Experimental results

[experimental] Sc (enthalpy of sublimation): cohesive energy = 376 kJ/mol
[experimental] Mn (atomisation enthalpy at 298 K, from standard state, 298 K): cohesive energy = 279.1 kJ/mol
[experimental] P (enthalpy of atomisation): cohesive energy = 314.6 kJ/mol
[experimental] Sn (standard enthalpy of atomization at 298 K, 298 K): cohesive energy = 302 kJ/mol
[experimental] Rb (bcc, atomisation enthalpy at 298 K, 298 K): cohesive energy = 82 kJ/mol
[experimental] La (enthalpy of atomization at 298.15 K, 298.15 K): cohesive energy = 431 kJ/mol
[experimental] Au (atomisation enthalpy at 298 K, 298 K): cohesive energy = 368.2 kJ/mol
[experimental] Sr (atomisation enthalpy at 298 K, 298 K): cohesive energy = 163.6 kJ/mol
[experimental] Th (enthalpy of sublimation at 25 C, 298 K): cohesive energy = 576.1 kJ/mol
[experimental] Ru (enthalpy of atomization at 298 K, 298 K): cohesive energy = 651 kJ/mol
[experimental] Na (enthalpy of sublimation): cohesive energy = 107.5 kJ/mol
[experimental] Si (heat of atomization): cohesive energy = 456 kJ/mol
[experimental] Ho (P63/mmc, hcp): cohesive energy = 293.08 kJ/mol
[experimental] Sb (atomization enthalpy at 0 K, 0 K): cohesive energy = 264 kJ/mol
[experimental] Pd (heat of sublimation at 0 K, 0 K): cohesive energy = 382 kJ/mol
[experimental] Bi (enthalpy of atomization): cohesive energy = 208 kJ/mol
[experimental] Au (atomisation enthalpy at 298 K, 298 K): cohesive energy = 369.4 kJ/mol
[experimental] As (atomization enthalpy at 0 K, 0 K): cohesive energy = 302 kJ/mol
[experimental] Hf (standard atomisation enthalpy at 298 K, 298 K): cohesive energy = 619 kJ/mol
[experimental] PbSO4 (298 K): cohesive energy = 2390.4 kJ/mol
[experimental] Nd (atomisation enthalpy at 298.15 K, 298 K): cohesive energy = 327.6 kJ/mol
[experimental] Fe (heat of sublimation at 0 K, 0 K): cohesive energy = 436 kJ/mol